BaCuSF (P4/nmm, film, polycrystalline film, 298 K) | measured | band gap 3.2 eV
Li2ZnSnS4 (orthorhombic) | measured | band gap 2.87 eV
In0.48Ga0.52P (film, disordered, doped 1 to 2 x 10^17 cm-3, lattice matched to GaAs, photoluminescence, 298 K) | measured | band gap 1.9 eV
C (diamond, 300 K) | measured | band gap 5.6 eV
KF | measured | band gap 10.9 eV
Cu2CdSnS4 (tetragonal) | measured | band gap 1.39 eV
V2O5 | measured | band gap 2.2 eV
In2Se3 (α, thermal gap) | measured | band gap 1.41 eV
GaSb (film, direct, luminescence peak position, photoluminescence) | measured | band gap 0.81 eV
Ga0.8In0.2As | measured | band gap 1.13 eV
CuIn(Se0.54S0.46)2 (p-type) | measured | band gap 1.22 eV
InSb | measured | band gap 0.25 eV
InAs (direct, approximate, 300 K) | measured | band gap 0.36 eV
WS2 (indirect, bulk) | measured | band gap 1.4 eV
EuS | measured | band gap 1.65 eV
GaAs0.85Sb0.15 (film, photoemission, 300 K) | measured | band gap 1.18 eV
SiC (2H) | measured | band gap 3.33 eV
AgInS2 (chalcopyrite, direct, 298 K) | measured | band gap 1.87 eV
Sb2S3 (antimonite) | measured | band gap 1.7 eV
ZnSiP2 (I-42d, chalcopyrite, pseudodirect, possibly indirect, 298 K) | measured | band gap 2.07 eV
GaP (F-43m, zincblende, 300 K) | measured | band gap 2.27 eV
InAs (direct, near 0 K, 0 K) | measured | band gap 0.42 eV
ZnGa2Te4 (defect chalcopyrite (uncertain), 298 K) | measured | band gap 1.35 eV
ZnSe (zincblende, direct, 300 K) | measured | band gap 2.7 eV
PbTe (direct, 300 K) | measured | band gap 0.3 eV
Ga2O3 (monoclinic, 300 K) | measured | band gap 4.85 eV
HgBr2 (end member of Hg(BrxI1-x)2) | measured | band gap 3.5 eV
CdS (hexagonal, 4.2 K) | measured | band gap 2.56 eV
C (indirect) | measured | band gap 5.5 eV
CuInTe2 | measured | band gap 0.98 eV
NiS2 (Pa-3, pyrite) | measured | band gap 0.37 eV
CuGaSe2 (I-42d, polycrystal, chalcopyrite, direct, photoacoustic spectroscopy, 300 K) | measured | band gap 1.72 eV